Laboratory data

Experiments find that HgCa3Ba2Cu4O10 (nominal oxygen content, optimum Tc) has a superconducting temperature of 126 K.

Experiments find that Nd2CuO3.7F0.3 (annealed in nitrogen) has a superconducting temperature of 27 K.

Experiment gives Ga (film, β, approximate; crystallised from amorphous film) a superconducting temperature of 6.4 K.

Experiments find that YBa2Cu3O7 (melt-textured bulk) has a superconducting temperature of 92 K.